UClF3 (incongruent) was studied experimentally, and its melting point equals 530 °C. As measured, AgGaSiSe4 (orthorhombic, congruent) is found to have a melting point of 774 °C. MgTm (Pm-3m, CsCl type, incongruent, peritectic) was studied experimentally, and its melting point equals 761 °C. CaS (cubic) was studied experimentally, and its melting point equals 2524 °C. As measured, Y3Al5O12 (garnet, doped with 0.725 wt% Nd) is found to have a melting point of 1970 °C. As measured, MnF2 (tetragonal) is found to have a melting point of 930 °C. K3Ti2Cl9 (incongruent (peritectic)) was studied experimentally, and its melting point equals 574 °C. As measured, CoSi2 (CaF2 type) is found to have a melting point of 1326 °C.